By experiment, one obtains for Ag2HgSnS4 (wurtzite-stannite) a unit cell of a = 8.203 Å. By experiment, one obtains for MoSi2 (tetragonal) a unit cell of a = 3.205 Å. By experiment, one obtains for Bi2Al4O9 a unit cell of a = 7.713 Å, b = 8.114 Å, c = 5.691 Å. By experiment, one obtains for HgI2 (P42/nmc, red, tetragonal (C13)) a unit cell of c = 12.45 Å. Measurements on TlBa2Ca0.8Nd0.2Cu2O7 (1212) yield a unit cell of a = 3.856 Å, c = 12.653 Å. By experiment, one obtains for Cs2MnF5(H2O) a unit cell of a = 9.727 Å, b = 8.686 Å, c = 4.254 Å. Measurements on KCl (Fm-3m, rock salt) yield a unit cell of a = 6.283 Å. By experiment, one obtains for HoFe2O4 (R-3m, (1,1)-type) a unit cell of a = 3.518 Å. Measurements on Po (R-3m, β (A10)) yield a unit cell of a = 5.093 Å, c = 4.927 Å. By experiment, one obtains for Ba0.60Ge2.80Ga1.20O8 (hollandite, tetragonal) a unit cell of a = 9.795 Å, c = 2.958 Å. Measurements on MoC (α, cubic) yield a unit cell of a = 4.28 Å. Measurements on Sm6Cu8Ge8 (Gd6Cu8Ge8 type) yield a unit cell of a = 14.12 Å, b = 6.68 Å, c = 4.26 Å.